| composition | static permittivity, measured |
|---|---|
| Ga2O3 (C2/m, β) | 9.57 |
| Al2O3 (film, approximate, at 1 MHz, 15.78 nm ALD film on Si with native SiO2, oxygen-rich) | 10 |
| CaCO3 (calcite, Iceland spar, at 400 MHz, along c) | 8 |
| BaZrO3 (ceramic) | 40 |
| TiO2 (tetragonal, along c) | 173 |
| Mg5Ta4O15 (ceramic, at 9.06 GHz) | 11 |
| BeO (ceramic, 99.5% beryllia, at 1 MHz) | 6.5 |
| BaTiO3 (mechanically free (constant stress), along c) | 168 |
| Ba4Sm1.8667Nd7.4667Ti17.1Sn0.9O54 (ceramic, at microwave frequency) | 80 |
| CaCoSi2O6 (C2/c, ceramic, monoclinic C2/c, at 8-12 GHz, corrected for porosity) | 8.5 |
| BaTiO3 (film, at 10 kHz, loss 18%, oriented hydrothermal film on stainless steel) | 440 |
| SiC (cubic, from infrared data, 298 K) | 9.72 |
| BaTiO3 (tetragonal, along c) | 100 |
| La2O3 (approximate) | 27 |
| PbZr0.55Ti0.45O3 (film, approximate maximum, sputtered 600-900 nm film on MgO) | 500 |
| SiO2 (amorphous, approximate, 298 K) | 3.9 |